In the laboratory, Ni (348 to 533 K) shows a linear thermal expansion coefficient of 14.6 10⁻⁶/K.
According to lab measurements, Co (200 K) has a linear thermal expansion coefficient of 11.5 10⁻⁶/K.
According to lab measurements, Ge (600 K) has a linear thermal expansion coefficient of 7.2 10⁻⁶/K.
According to lab measurements, GaSb (300 K) has a linear thermal expansion coefficient of 6.36 10⁻⁶/K.
In the laboratory, W (1200 K) shows a linear thermal expansion coefficient of 5.1 10⁻⁶/K.
According to lab measurements, C (pyrolytic graphite, as-deposited near 2000 C, parallel to deposition surface, in the basal plane, 298 K) has a linear thermal expansion coefficient of 0.67 10⁻⁶/K.
According to lab measurements, SrHfO3 (polycrystal, orthorhombic perovskite, 300 to 1100 K) has a linear thermal expansion coefficient of 11.3 10⁻⁶/K.
In the laboratory, Ca6Al2(SO4)3(OH)12(H2O)26 (ettringite, along a) shows a linear thermal expansion coefficient of 42 10⁻⁶/K.
In the laboratory, Fe (polycrystal, 300 K) shows a linear thermal expansion coefficient of 10.8 10⁻⁶/K.
In the laboratory, Pt (cubic, 298 K) shows a linear thermal expansion coefficient of 8.3 10⁻⁶/K.
According to lab measurements, Dy (polycrystal, provisional, calculated from single-crystal expansion data, 700 K) has a linear thermal expansion coefficient of 10.4 10⁻⁶/K.
In the laboratory, Al (99.99% purity, 293 to 373 K) shows a linear thermal expansion coefficient of 23.5 10⁻⁶/K.
In the laboratory, In (in the basal plane, 400 K) shows a linear thermal expansion coefficient of 79.5 10⁻⁶/K.
In the laboratory, W (1300 K) shows a linear thermal expansion coefficient of 5.19 10⁻⁶/K.
In the laboratory, SiC (F-43m, β, 298 to 1473 K) shows a linear thermal expansion coefficient of 5.94 10⁻⁶/K.
In the laboratory, Bi (along c, 20 K) shows a linear thermal expansion coefficient of 2.1 10⁻⁶/K.
In the laboratory, UN (cubic, 300 to 700 K) shows a linear thermal expansion coefficient of 9.3 10⁻⁶/K.
In the laboratory, ZrO2 (P21/c, monoclinic) shows a linear thermal expansion coefficient of 7 10⁻⁶/K.
In the laboratory, TlCl (293 to 333 K) shows a linear thermal expansion coefficient of 53 10⁻⁶/K.
According to lab measurements, La0.8Sr0.2Co0.2Fe0.8O3 (oxygen-nonstoichiometric (3-delta), 373 to 1073 K) has a linear thermal expansion coefficient of 15.4 10⁻⁶/K.
According to lab measurements, Cr (Im-3m, α, bcc) has a linear thermal expansion coefficient of 6.25 10⁻⁶/K.
In the laboratory, CdS (P63mc, wurtzite, 300 K) shows a linear thermal expansion coefficient of 3.6 10⁻⁶/K.
According to lab measurements, TlBr (293 to 423 K) has a linear thermal expansion coefficient of 57 10⁻⁶/K.
In the laboratory, Al2O3 (ceramic, mean up to this temperature) shows a linear thermal expansion coefficient of 7.6 10⁻⁶/K.